Experiments find that YBa2Cu3O7 (123, perovskite, along b) has a linear thermal expansion coefficient of 10 10⁻⁶/K.
Experiments find that CaMg(CO3)2 (R-3, dolomite, along a, 300 K) has a linear thermal expansion coefficient of 3.2 10⁻⁶/K.
Experiments find that ZnO (P63mc, wurtzite, along a, 298 K) has a linear thermal expansion coefficient of 4.31 10⁻⁶/K.
Experiment gives MnFe2O4 (spinel, mean value) a linear thermal expansion coefficient of 12.5 10⁻⁶/K.
Experiments find that Al2O3 (ceramic, 99.9% pure, translucent, 298 to 1273 K) has a linear thermal expansion coefficient of 8 10⁻⁶/K.
Experiments find that V (293 to 1173 K) has a linear thermal expansion coefficient of 10.4 10⁻⁶/K.
Experiments find that KBr has a linear thermal expansion coefficient of 41 10⁻⁶/K.
Experiments find that Na (Im-3m, bcc, 298 K) has a linear thermal expansion coefficient of 72 10⁻⁶/K.
Experiments find that InAs (100 K) has a linear thermal expansion coefficient of 2.05 10⁻⁶/K.
Experiment gives Cd (293 to 373 K) a linear thermal expansion coefficient of 27.8 10⁻⁶/K.
Experiment gives Pd a linear thermal expansion coefficient of 11.86 10⁻⁶/K.
Experiment gives Cd (along c, 20 K) a linear thermal expansion coefficient of 34 10⁻⁶/K.
Experiments find that W (Im-3m, bcc, 298 to 1773 K) has a linear thermal expansion coefficient of 5.08 10⁻⁶/K.
Experiment gives Na3Zr2Si2PO12 (NaSICON, along a, 298 to 1263 K) a linear thermal expansion coefficient of 3.86 10⁻⁶/K.
Experiment gives Be3Al2Si6O18 (beryl, in the basal plane, 273 K) a linear thermal expansion coefficient of 0.84 10⁻⁶/K.
Experiments find that KH2AsO4 (along a, 223 to 323 K) has a linear thermal expansion coefficient of 24.2 10⁻⁶/K.
Experiments find that Co (linear term at 0 C of quadratic fit to measured length, 273 K) has a linear thermal expansion coefficient of 12.08 10⁻⁶/K.
Experiment gives (ZrO2)0.92(Y2O3)0.08 (cubic, 298 to 1273 K) a linear thermal expansion coefficient of 10.5 10⁻⁶/K.
Experiments find that Pu (Fm-3m, δ, fcc, 591 to 725 K) has a linear thermal expansion coefficient of -8.8 10⁻⁶/K.
Experiment gives U (α, 298 to 773 K) a linear thermal expansion coefficient of 17.9 10⁻⁶/K.
Experiment gives Y (along c, 100 K) a linear thermal expansion coefficient of 13.7 10⁻⁶/K.
Experiments find that Pu (ε, 753 to 913 K) has a linear thermal expansion coefficient of 25.6 10⁻⁶/K.
Experiment gives Se (along c) a linear thermal expansion coefficient of -4.5 10⁻⁶/K.
Experiment gives Zn(PO3)2 (amorphous, zinc metaphosphate glass, mean value, 423 to 523 K) a linear thermal expansion coefficient of 9.6 10⁻⁶/K.